Researchers measured CsNH2 (298 K) and found that its formation enthalpy is -118 kJ/mol.